Experiment gives LiNbO3 (R3c, quasi-transverse, polarised along Z, along Y) a transverse speed of sound of 4494.3 m/s. Experiment gives Dy a transverse speed of sound of 1720 m/s. Experiments find that LaFe3CoSb12 (Im-3, filled skutterudite, 298 K) has a transverse speed of sound of 2661 m/s. Experiment gives Cu (rolled, 298 K) a transverse speed of sound of 2270 m/s. Experiment gives Na2CoGeO4 (orthorhombic, along [010]) a transverse speed of sound of 3230 m/s. Experiments find that Pb (polycrystal, isotropic, unbounded solid, 293 K) has a transverse speed of sound of 690 m/s. Experiments find that Cu (polycrystal, unstressed, polarised parallel to later stress axis) has a transverse speed of sound of 2243 m/s. Experiments find that Fe3O4 (Fd-3m, magnetite, inverse spinel, isotropic aggregate average from single-crystal constants) has a transverse speed of sound of 3407 m/s. Experiments find that Al2O3 (ceramic) has a transverse speed of sound of 6163 m/s. Experiment gives Si (polarised in (111) plane, along [111]) a transverse speed of sound of 5085 m/s. Experiments find that LaB6 (polarization [001], along [110], 300 K) has a transverse speed of sound of 4335 m/s. Experiment gives K0.8Na0.2NbO3 (orthorhombic, poled along [001]C, multidomain, polarised perpendicular to poling, gives c66E, along [100], 298 K) a transverse speed of sound of 4370 m/s. Experiment gives Al (T1 mode, along [110]) a transverse speed of sound of 3220 m/s. Experiments find that Si (Fd-3m, diamond, 298 K) has a transverse speed of sound of 5845 m/s. Experiments find that SiO2 (amorphous) has a transverse speed of sound of 3763 m/s. Experiments find that V (polycrystal, bcc) has a transverse speed of sound of 2805 m/s.